Laboratory data

Measurements on PbZr0.95Ti0.05O3 (298 K) yield a spontaneous polarisation of 34 μC/cm². By experiment, one obtains for Fe3O4 (magnetite, approximate, bulk sample, low temperature, charge-ordered state) a spontaneous polarisation of 0.5 μC/cm². Measurements on (NH4)2BeF4 (along [010]) yield a spontaneous polarisation of 0.22 μC/cm². By experiment, one obtains for BaCoF4 (298 K) a spontaneous polarisation of 8 μC/cm². By experiment, one obtains for Bi5Ti3FeO15 (film, saturation polarisation at 450 kV/cm, sol-gel film, 298 K) a spontaneous polarisation of 33 μC/cm². Measurements on BiFeO3 (film, rhombohedrally distorted perovskite, remanent polarisation, epitaxial film on SrRuO3/SrTiO3(111), along [111]) yield a spontaneous polarisation of 90 μC/cm². By experiment, one obtains for BaTiO3 (not fully poled, 333 K) a spontaneous polarisation of 24 μC/cm². Measurements on Pb0.95La0.05(Zr0.54Ti0.46)0.9875O3 (ceramic, tetragonal perovskite, single-domain spontaneous value, not remanent) yield a spontaneous polarisation of 65 μC/cm². By experiment, one obtains for BaTiO3 (at the Curie temperature, 393 K) a spontaneous polarisation of 18 μC/cm². Measurements on BaBi8Ti7O27 (superlattice-structured bismuth layer structure (m=3-4), Ba-deficient, Bi-excess crystal Ba0.75Bi8.32Ti7O27, along a) yield a spontaneous polarisation of 52 μC/cm². Measurements on BiMnO3 (film, [111] textured on SrTiO3, 122 K) yield a spontaneous polarisation of 2.2 μC/cm². Measurements on Pb(Mn0.0333Nb0.0667Zr0.468Ti0.432)O3 (film, perovskite, saturation polarisation from loop at 1 kHz, polycrystalline film) yield a spontaneous polarisation of 37 μC/cm².